{"formula": "Cs4O (Pna21, mean of shortest metal-metal contacts within cluster, for Cs-Cs)", "source": "measured", "bond length [Å]": 3.68}
{"formula": "CrF2 (shortest bonds of distorted octahedron, for Cr-F)", "source": "measured", "bond length [Å]": 2}
{"formula": "Be3Sc2Si6O18 (P6/mcc, bazzite, octahedral metal site, natural crystal, for Sc-O)", "source": "measured", "bond length [Å]": 2.08}
{"formula": "CuF2 (P21/c, rutile-type P21/c, short bonds of 4+2 coordination, for Cu-F)", "source": "measured", "bond length [Å]": 1.9}
{"formula": "KB5O6(OH)4(H2O)2 (water, first H, for O-H)", "source": "measured", "bond length [Å]": 1.004}
{"formula": "Zn2SiO4 (R-3, willemite, mean of tetrahedron, for Si-O)", "source": "measured", "bond length [Å]": 1.623}
{"formula": "H2O (ice VII, hydrogen-bonded O-H...O distance, at atmospheric pressure, for O-O, 77 K)", "source": "measured", "bond length [Å]": 2.95}
{"formula": "Na2Pd(CN)4(H2O)3 (ion 2, C1 site, uncorrected for thermal motion, for Pd-C)", "source": "measured", "bond length [Å]": 1.969}
{"formula": "SnP (Fm-3m, powder, NaCl type, high-pressure phase quenched to ambient, for Sn-P)", "source": "measured", "bond length [Å]": 2.768}
{"formula": "Cr (cI2, for Cr-Cr, 298 K)", "source": "measured", "bond length [Å]": 2.498}
{"formula": "(IO)2SO4 (C2/c, monoclinic, shortest I-O, within the chain, for I-O)", "source": "measured", "bond length [Å]": 1.97}
{"formula": "NaBr (rock salt, for Na-Br)", "source": "measured", "bond length [Å]": 2.98}